Experimental results

## Lu2C3
Experimental results
superconducting temperature: 15 K